Reported measurements

formula & method & transition pressure [GPa] \\
\hline
CdTe (F-43m, zincblende) & experiment & 3.5 \\
Eu2O3 (C2/m, B-type, to A-type hexagonal) & experiment & 4.7 \\
KCN (III, to IV, 403 K) & experiment & 4 \\
Zr (ω (hexagonal), to β (bcc)) & experiment & 30 \\
Sm (to low-symmetry structure) & experiment & 33 \\
GaAs (semiconductor to metal, 298 K) & experiment & 18 \\
Fe (Im-3m, α (bcc), to hcp Fe) & experiment & 13 \\
Li (Im-3m, β (bcc, W type), to γ, fcc Cu type) & experiment & 6.9 \\
Bi (on the Hugoniot) & experiment & 2.5 \\
Dy (hR9, to hP4) & experiment & 17 \\
K (tI19.2 incommensurate, to oP8 (MnP type), 298 K) & experiment & 54 \\
PbZrO3 (powder, orthorhombic perovskite (I), to monoclinic phase III, approximate, 298 K) & experiment & 35 \\
Te (to Te-II, 300 K) & experiment & 4 \\
Cr2Ge2Te6 (R-3, to isostructural non-layered metallic phase, 298 K) & experiment & 14 \\
Ca (Im-3m, bcc, to (distorted) simple cubic) & experiment & 32 \\
PbO2 (P42/mnm, β (rutile type), to α-PbO2 (columbite type), approximate) & experiment & 0.86 \\
Cs (fcc, to orthorhombic Cmcm) & experiment & 4.2 \\
Yb (h (hexagonal close-packed), to c (cubic close-packed)) & experiment & 53 \\
Ce (Fm-3m, γ (fcc), to α-Ce (fcc), 298 K) & experiment & 0.7 \\
Fe (Im-3m, α (bcc), to ε-Fe (hcp), 298 K) & experiment & 11 \\
SiO2 (P3121, α-quartz, to an unnamed high-pressure crystalline phase, on compression) & experiment & 21 \\
Mg (P63/mmc, hcp, to bcc, 300 K) & experiment & 50 \\
Sn (Sn-I, β, bct, to Sn-III, γ, bct) & experiment & 9.4 \\
B (β, to α, equilibrium, 1400 K) & experiment & 4 \\